Experimental results

| compound | thermal conductivity [W/(m K)], experimental |
|---|---|
| BiCuSeO (P4/nmm, ZrCuSiAs type, undoped, approximate, 923 K) | 0.4 |
| Al2O3 (ceramic, not fully dense, 3600 kg/m3) | 17 |
| TiN (film, 298 K) | 21 |
| NbB (300 K) | 16 |
| H2O (P63/mmc, ice Ih, 263 K) | 2.2 |
| CeB6 (ceramic, total, hot-pressed sample, 298 K) | 34 |
| Gd5Si2Ge2 (298 K) | 5.3 |
| Ag (smoothed by polynomial fit in temperature, 1200 K) | 360 |